Measured properties

compound, source, monoclinic angle β [°]
"Mg5Si8O20(OH)2(H2O)8 (palygorskite, monoclinic)", experimental, 107.38